In the laboratory, Y3Al5O12 (for O, 1333 to 1823 K) shows a diffusion prefactor D0 of 0.0052 cm²/s.
In the laboratory, Ni0.84Mo0.16 (polycrystal, for Ni, 1223 to 1623 K) shows a diffusion prefactor D0 of 0.63 cm²/s.
According to lab measurements, Ti (β, for Ti, 1173 to 1853 K) has a diffusion prefactor D0 of 0.0019 cm²/s.
According to lab measurements, Te (for Hg) has a diffusion prefactor D0 of 3.4e-05 cm²/s.
In the laboratory, SiO2 (amorphous, for He, 653 to 1307 K) shows a diffusion prefactor D0 of 0.00074 cm²/s.
In the laboratory, Ti (Im-3m, β, for Nb, 1173 to 1523 K) shows a diffusion prefactor D0 of 0.0012 cm²/s.
According to lab measurements, CaSiO3 (α, for Ca) has a diffusion prefactor D0 of 70000 cm²/s.
According to lab measurements, Si (for As) has a diffusion prefactor D0 of 280 cm²/s.
In the laboratory, MgO (for Ni, 1473 to 1573 K) shows a diffusion prefactor D0 of 6e-06 cm²/s.
According to lab measurements, Fe (α, with ferromagnetic Q(1+0.23s^2), for Co, 859 to 1173 K) has a diffusion prefactor D0 of 2.8 cm²/s.
According to lab measurements, MgO (low-temperature extrinsic regime, dislocation-sensitive, chemically polished, for O) has a diffusion prefactor D0 of 2.2e-09 cm²/s.
According to lab measurements, V (low hydrogen concentration, for H, 148 to 573 K) has a diffusion prefactor D0 of 0.00031 cm²/s.